B2S3 exhibits a band gap of about 3.7 eV. Ni2B has a band gap of 0 eV. It is a metal.